## InSb (density-of-states)
Measured results
hole mass: 0.52 m_e

## GaAs (heavy holes)
Measured results
hole mass: 0.51 m_e

## HgTe (F-43m, zincblende, 298 K)
Measured results
hole mass: 0.3 m_e

## PbTe (Fm-3m, rock salt, transverse, 77 K)
Measured results
hole mass: 0.025 m_e